Laboratory data

composition, source, bond length [Å]
"BaTiO3 (tetragonal perovskite, shortest, one of six bonds, for Ti-O, 298 K)", experimental, 1.86
"SnFe0.4Mo6S8 (shortest Fe-S distance, Fe on partly filled channel site, for Fe-S)", experimental, 2.25
"CaNb2O6 (Pbcn, orthorhombic, shortest of several, for Nb-O)", experimental, 1.774
"BaIrO3 (C2/m, 9R, mean over Ir4 octahedron, refined composition BaIrO2.94, for Ir-O)", experimental, 2.03
"BaCrO3 (P63/mmc, 14H, Cr(2)-O(3), for Cr-O)", experimental, 1.912
"Ti4O7 (low-temperature triclinic, average over Ti(1) octahedron, for Ti-O, 120 K)", experimental, 2.043
"NiB (Cmcm, orthorhombic, CrB type, for Ni-B)", experimental, 2.177
"Ac2S3 (Th3P4 type, for Ac-S)", experimental, 3.096
"BaF(HF2) (F...F distance across hydrogen bond in HF2 ion, for F-F)", experimental, 2.281
"K2Pt(CN)4Cl0.30(H2O)3 (P4mm, for Pt-Pt, 298 K)", experimental, 2.87
"Ag3AsS3 (R3c, for Ag-S)", experimental, 2.4
"CaCuP2O7 (P21/c, for Cu-O)", experimental, 1.922
"K2LiBO3 (C2, two of the three B-O bonds, for B-O)", experimental, 1.4
"Nd4Re2O11 (P42/n, shortest Nd(1)-O distance, for Nd-O)", experimental, 2.323
"Ni1.4Mo6S8 (R-3, rhombohedral, shortest intracluster distance, within Mo3 triangle, for Mo-Mo)", experimental, 2.698
"Gd2BrC (P63/mmc, powder, for Gd-C)", experimental, 2.5118
K3AuO (for K-O), experimental, 2.62
"Mo3Sb7 (Ir3Ge7 type, across the shared Sb1 square, for Mo-Mo)", experimental, 3
"Ce (Fm-3m, β, fcc, for Ce-Ce)", experimental, 3.62
"RbFeF4 (α, orthorhombic, mean of 6 distances, for Rb-F)", experimental, 2.78
"Zr (P63/mmc, hcp, for Zr-Zr)", experimental, 3.16
"LaMnO3 (orthorhombic perovskite, longest of three Jahn-Teller distorted distances, for Mn-O)", experimental, 2.19
"NaClO2(H2O)3 (P-1, longer of two Cl-O bonds in chlorite ion, for Cl-O)", experimental, 1.564
"HgNH2Cl (Pmm2, powder, for Hg-N)", experimental, 2.05
HgBr2 (for Hg-Br), experimental, 2.5
"La0.91Ce0.09FeO3 (orthorhombic perovskite, Fe-O1 bond, for Fe-O)", experimental, 2.0074
"YBa2Cu3O6.95 (Pmmm, orthorhombic, Ba-O(1) bond, for Ba-O)", experimental, 2.74
"Ca2Nd8(SiO4)6O2 (P63/m, powder, apatite, average in silicate tetrahedron, for Si-O, 298 K)", experimental, 1.62
"AsCl3 (intramolecular bond in molecular crystal, for As-Cl)", experimental, 2.167
"KBrO3 (R3m, for K-O)", experimental, 2.94
"Ru11B8 (Ru11B8 type (oP38), shortest Ru-Ru distance, for Ru-Ru)", experimental, 2.58
"NaB3O5 (α, 5-coordinate Na site, for Na-O)", experimental, 2.51